{"formula": "Nb (quasi-isotropic, 298 K)", "source": "experimental", "longitudinal speed of sound [km/s]": 4.986}
{"formula": "Ge (along [110], 77 K)", "source": "experimental", "longitudinal speed of sound [km/s]": 5.4461}
{"formula": "CsCdF3 (Pm-3m, cubic perovskite, Hill average of single-crystal elastic constants, 298 K)", "source": "experimental", "longitudinal speed of sound [km/s]": 4.226}
{"formula": "CoO (Fm-3m, rock salt, Hill average from single-crystal constants, 303 K)", "source": "experimental", "longitudinal speed of sound [km/s]": 6.595}